| formula | density [g/cm³], measured |
|---|---|
| MnO (Fm-3m, rocksalt) | 5.45 |
| Fe23B6 (theoretical density) | 7.38 |
| Gd(NO3)3(H2O)6 | 2.332 |
| CaBe2(PO4)2 (P21/c, hurlbutite, measured specific gravity) | 2.877 |
| As4S4 (realgar) | 3.6 |
| MoO3 (Pnma, molybdite, X-ray density) | 4.709 |
| ZrSiO4 (zircon, theoretical density) | 4.68 |
| Na6(SO4)2FCl (sulphohalite) | 2.5 |
| LiTe3 (P-3c1, trigonal) | 5.53 |
| Ca5(PO4)3F | 3.19 |
| Fe2O3 (hematite) | 5.1 |
| Cs2SeO4 (orthorhombic, 293 K) | 4.4528 |